Experiments find that Mg (99.97 wt% Mg, cast) has a density of 1738 kg/m³.

Experiment gives Co a density of 8750 kg/m³.

Experiment gives Er (hcp, 293 K) a density of 9051 kg/m³.

Experiments find that FeAsO4(H2O)2 (scorodite) has a density of 3200 kg/m³.

Experiments find that VF4 (hexagonal) has a density of 3150 kg/m³.

Experiments find that Tb2Si2O7 (P-1, 293 K) has a density of 5930 kg/m³.

Experiment gives Ni (293 K) a density of 9000 kg/m³.

Experiment gives La3Ga5SiO14 (langasite) a density of 5750 kg/m³.

Experiment gives EuO (Fm-3m, B1 (NaCl)) a density of 8122 kg/m³.

Experiments find that Na (solid) has a density of 951 kg/m³.

Experiment gives CoI2 (298 K) a density of 5860 kg/m³.

Experiments find that H2O (ice, 273 K) has a density of 921 kg/m³.

Experiment gives Mn3O4 a density of 4700 kg/m³.

Experiments find that Li (Im-3m, bcc, 293 K) has a density of 534 kg/m³.

Experiment gives UO2 (theoretical (fully dense)) a density of 10970 kg/m³.

Experiments find that Ce has a density of 6889 kg/m³.

Experiment gives Ag (average, cast-hammered, 298 K) a density of 10510 kg/m³.

Experiment gives CaTiSiO5 (C2/c, titanite) a density of 3480 kg/m³.

Experiments find that Cr (300 K) has a density of 7160 kg/m³.

Experiment gives Cd (273.15 K) a density of 8620 kg/m³.

Experiment gives HfN (cubic) a density of 13940 kg/m³.

Experiment gives PbMoO4 (scheelite, 298 K) a density of 6950 kg/m³.

Experiments find that H2O (P63/mmc, ice Ih, 73 K) has a density of 932.8 kg/m³.

Experiments find that Pb (sheet) has a density of 11340 kg/m³.